Laboratory data

Ru (enthalpy of atomisation at 298 K, 298 K) was studied experimentally, and its cohesive energy equals 153 kcal/mol.

As measured, Cs (Im-3m, bcc, enthalpy of atomization, 298 K) is found to have a cohesive energy of 18.7 kcal/mol.

Au was studied experimentally, and its cohesive energy equals 82.3 kcal/mol.

As measured, Ta (standard enthalpy of atomization at 298 K, 298 K) is found to have a cohesive energy of 185 kcal/mol.

C (heat of atomization at 298 K, 298 K) was studied experimentally, and its cohesive energy equals 170.9 kcal/mol.

Ce (fcc, heat of sublimation at 25 C, 298 K) was studied experimentally, and its cohesive energy equals 101 kcal/mol.

Hf (enthalpy of atomisation at 298 K, 298 K) was studied experimentally, and its cohesive energy equals 148.5 kcal/mol.

As measured, Pd (enthalpy of atomisation at 298 K, 298.15 K) is found to have a cohesive energy of 90.4 kcal/mol.

As measured, Li (heat of vaporization to atoms) is found to have a cohesive energy of 37.1 kcal/mol.

B (enthalpy of atomization at 298 K, 298 K) was studied experimentally, and its cohesive energy equals 136.5 kcal/mol.

As measured, Na (heat of sublimation at 0 K, 0 K) is found to have a cohesive energy of 26 kcal/mol.

Ge (heat of atomization, 300 K) was studied experimentally, and its cohesive energy equals 90 kcal/mol.

As measured, K (heat of evaporation of the metal to atoms, as used in Born-Haber cycle) is found to have a cohesive energy of 21.51 kcal/mol.

LiF (Fm-3m, rock-salt) was studied experimentally, and its cohesive energy equals 203.8 kcal/mol.

Cs (enthalpy of atomisation at 298 K, 298 K) was studied experimentally, and its cohesive energy equals 18.18 kcal/mol.

Mo (0 K) was studied experimentally, and its cohesive energy equals 157.1 kcal/mol.